Values from experiment

According to lab measurements, Si (lightly doped, lattice mobility, drift, 300 K) has an electron mobility of 1350 cm²/(V s). In the laboratory, ZnO (film, 1.5e+21 carriers per cm³, Al-doped, 1.6-3.2 at.%, Hall) shows an electron mobility of 49 cm²/(V s). According to lab measurements, ZnO (film, 3e+16 carriers per cm³, n-type, PLD on glass, grain-boundary limited, 298 K) has an electron mobility of 0.7 cm²/(V s). According to lab measurements, Al0.48In0.52As (film, 1e+17 carriers per cm³, Sn- or Si-doped n-type, MBE-grown on InP, Hall, 298 K) has an electron mobility of 800 cm²/(V s).